[experimental] ZrO2: linear thermal expansion coefficient = 12 10⁻⁶/K
[experimental] KCl (Fm-3m, cubic, 288 to 298 K): linear thermal expansion coefficient = 34 10⁻⁶/K